Reported measurements

W (293 K) | experimental | linear thermal expansion coefficient 4.6 10⁻⁶/K
H2O (ice) | experimental | linear thermal expansion coefficient 52 10⁻⁶/K
Mg2SiO4 (forsterite, along a, 150 K) | experimental | linear thermal expansion coefficient 3 10⁻⁶/K
BeO (ceramic, 99.5% BeO ceramic) | experimental | linear thermal expansion coefficient 6.4 10⁻⁶/K